Measured properties

By experiment, one obtains for VB2 (hexagonal) a microindentation hardness of 2800 kgf/mm².
By experiment, one obtains for Bi0.368Sb0.632 (polycrystal, solid-solution grain in air-cooled alloy, composition from hardness calibration curve, 298 K) a microindentation hardness of 100 kgf/mm².
Measurements on Mg2Si (Fm-3m, CaF2 type, 873 K) yield a microindentation hardness of 180 kgf/mm².
By experiment, one obtains for Bi (film, electrodeposited, chloride bath) a microindentation hardness of 28 kgf/mm².
By experiment, one obtains for V3N (8.5% N, load 50 g) a microindentation hardness of 1900 kgf/mm².
Measurements on As2Se3 (amorphous) yield a microindentation hardness of 140 kgf/mm².
By experiment, one obtains for Mo2B a microindentation hardness of 2500 kgf/mm².
By experiment, one obtains for MgZn (25 g load, platelets in alloy solidified by rapid pressurization, 54.6 at.% Zn) a microindentation hardness of 314 kgf/mm².
By experiment, one obtains for TiC (fcc, 50 gf load) a microindentation hardness of 2850 kgf/mm².
Measurements on In0.094Ga0.906As (load 20 g, extrapolated to crack-free impressions) yield a microindentation hardness of 710 kgf/mm².
Measurements on Zr2Si (I4/mcm, C16 tetragonal, 100 g load) yield a microindentation hardness of 1230 kgf/mm².
Measurements on CaB6 (cubic) yield a microindentation hardness of 2740 kgf/mm².
Measurements on HgSe ((100) face, loads of 30 and 100 g) yield a microindentation hardness of 28 kgf/mm².
Measurements on GeTe (polycrystal, 50 g load, annealed and quenched, extrapolated to stoichiometric composition, 298 K) yield a microindentation hardness of 118 kgf/mm².
Measurements on NiSb2 (approximate, wide spread 300 to 760, 295 K) yield a microindentation hardness of 550 kgf/mm².
By experiment, one obtains for Cr23C6 (Fm-3m, D8_4, 50 g load) a microindentation hardness of 1650 kgf/mm².